composition, source, bulk modulus [GPa]
"PbTe (Fm-3m, rocksalt)", experimental, 40
"CsCl (Pm-3m, CsCl type, isothermal, 293 K)", experimental, 17